Experimental results

- Cu0.683Ni0.317 (alloy, composition converted from wt%, 400 K): resistivity (measured) 36.89 μΩ cm
- Ag (cold worked, 293 K): resistivity (measured) 1.59 μΩ cm
- WSi2 (film, silicide layer for device contacts): resistivity (measured) 70 μΩ cm
- TaS2 (2H, in the basal plane, 300 K): resistivity (measured) 150 μΩ cm
- UN (Fm-3m, NaCl type, 298 K): resistivity (measured) 160 μΩ cm
- Ta (1300 K): resistivity (measured) 54.8 μΩ cm
- Zr (hcp): resistivity (measured) 41.4 μΩ cm
- Cu (75 K): resistivity (measured) 0.182 μΩ cm
- Ru (1000 K): resistivity (measured) 28.6 μΩ cm
- CeTiO3 (Pnma, ceramic, sintered, slight oxygen excess 0.01-0.03, 290 K): resistivity (measured) 10000 μΩ cm
- Al (99.8% purity): resistivity (measured) 2.8 μΩ cm
- Cu (bulk, 298 K): resistivity (measured) 1.69 μΩ cm